Reported measurements

Ta2O5 (from refractive index squared) was studied experimentally, and its electronic permittivity equals 4.84. As measured, AgBr is found to have an electronic permittivity of 4.5. As measured, BaTiO3 (square of refractive index) is found to have an electronic permittivity of 5.76. ZnO (P63mc, wurtzite, averaged) was studied experimentally, and its electronic permittivity equals 4. C (diamond, square of refractive index) was studied experimentally, and its electronic permittivity equals 5.85. As measured, Ag3AsS3 (R3c, proustite, in the basal plane, 295 K) is found to have an electronic permittivity of 7.45. HgSe (F-43m, cubic) was studied experimentally, and its electronic permittivity equals 11. As measured, NaI (Fm-3m, rock salt) is found to have an electronic permittivity of 3.08.